Ge (approximate, averaged over anisotropy, heavy holes) by measurement -> hole mass 0.3 m_e